Measured properties

According to lab measurements, Na5Fe3F14 (γ, for Fe) has an ordered moment of 5.2 μB.